Measurements on Al(BH4)3(NH3) (monoclinic) yield a monoclinic angle β of 101 °.

Measurements on Dy(OH)MoO4 (monoclinic) yield a monoclinic angle β of 113 °.

By experiment, one obtains for Na2In2Sb3 (monoclinic) a monoclinic angle β of 90 °.

By experiment, one obtains for PbSeO4 a monoclinic angle β of 103 °.

Measurements on CuFe2F8(H2O)2 yield a monoclinic angle β of 91 °.

Measurements on (NH4)2Ni(SO4)2(H2O)6 (monoclinic, H4_4) yield a monoclinic angle β of 107 °.

Measurements on Mg2UO2(CO3)3(H2O)18 (bayleyite) yield a monoclinic angle β of 93 °.

Measurements on Na4Zr2Si10O26(H2O)10 (natrolemoynite) yield a monoclinic angle β of 106 °.

By experiment, one obtains for CdZn2(PO4)2 (graftonite) a monoclinic angle β of 99 °.

Measurements on NbSe3 (NbSe3 type, monoclinic) yield a monoclinic angle β of 110 °.

Measurements on Nd2WO6 (monoclinic, scheelite-related) yield a monoclinic angle β of 92 °.

By experiment, one obtains for Al(OH)3 (gibbsite) a monoclinic angle β of 95 °.

Measurements on Ca2FeB2Si2O10 (homilite) yield a monoclinic angle β of 91 °.

By experiment, one obtains for Ba2Cu(PO3)6 a monoclinic angle β of 98 °.

Measurements on PbAl2Si2O8 (celsian, 298 K) yield a monoclinic angle β of 115 °.

Measurements on Na(VO)(PO4) yield a monoclinic angle β of 115 °.

Measurements on PuF4 (monoclinic) yield a monoclinic angle β of 126 °.

Measurements on KCa(NH2)3 yield a monoclinic angle β of 107 °.

By experiment, one obtains for Ca(UO2)3(CO3)2O2(H2O)6 (fontanite, monoclinic P21/n cell) a monoclinic angle β of 90 °.

Measurements on HSbO3 (powder, monoclinic, ion-exchanged from LiSbO3, about 0.12 H2O) yield a monoclinic angle β of 91 °.

Measurements on K2V2P8O24 (Ga2K2P8O24 type) yield a monoclinic angle β of 101 °.

By experiment, one obtains for CaMn(SiO3)2(OH)(H2O)2 (ruizite) a monoclinic angle β of 91 °.

Measurements on Mg2(OH)B2O4(OH) (szaibelyite, natural mineral, Mg1.88Fe0.042Mn0.01Ca0.05, 0.2 H2O) yield a monoclinic angle β of 95 °.

Measurements on K2PbCu4O2(SO4)4 (eleomelanite, natural crystal with minor Ca) yield a monoclinic angle β of 104 °.